Values from experiment

Ti0.8Fe0.2 (β, quenched from 1000 C) | measured | superconducting temperature 2 K
YBa2Cu3O7 (orthorhombic, nominal oxygen content near 7, high-Tc phase) | measured | superconducting temperature 91 K
(TaNb)9(HfZrTi)44 (film, bcc, sputtered, nominal composition) | measured | superconducting temperature 2.77 K
Tl2Ba2Ca2Cu3O10 (film, 2223, tetragonal, zero resistance) | measured | superconducting temperature 109 K